Values from experiment

Experiment gives Cs2Zn(NO2)4 (shorter of two Zn-O distances, for Zn-O) a bond length of 2.085 Å.
Experiment gives CaCu3Ge4O12 (perovskite-related, high-pressure phase, four shortest Cu-O distances, for Cu-O) a bond length of 1.96 Å.
Experiment gives NaF (Fm-3m, NaCl type, for Na-F) a bond length of 2.3 Å.
Experiments find that U2N2Sb (I4/mmm, U2N2Sb type, for U-Sb) has a bond length of 3.36 Å.
Experiment gives Li (for Li-Li) a bond length of 3.03 Å.
Experiments find that ZnAg (Pm-3m, CsCl type, for Zn-Ag) has a bond length of 2.73 Å.
Experiment gives PbSe (Fm-3m, NaCl type, for Pb-Se) a bond length of 3.06 Å.
Experiment gives CsMnF3 (M-F within face-sharing octahedra, for Mn-F) a bond length of 2.14 Å.
Experiment gives In (tetragonal, for In-In, 298 K) a bond length of 3.25 Å.
Experiment gives Y2SiO5 (C2/c, monoclinic C2/c, mean, 6-coordinated Y(II) site, for Y-O) a bond length of 2.252 Å.
Experiments find that KAlSiO4 (kalsilite, mean of four bonds, tetrahedral Al site, for Al-O) has a bond length of 1.744 Å.
Experiments find that CaPt(CN)4(H2O)5 (Pbca, intra-chain Pt-Pt stacking distance, for Pt-Pt) has a bond length of 3.38 Å.
Experiment gives Bi (rhombic, for Bi-Bi) a bond length of 3.07 Å.
Experiments find that SnS (herzenbergite, shortest of several Sn-S distances, for Sn-S) has a bond length of 2.62 Å.
Experiments find that FeAs (MnP type, for Fe-As) has a bond length of 2.43 Å.
Experiment gives Kr (Fm-3m, fcc, for Kr-Kr) a bond length of 4 Å.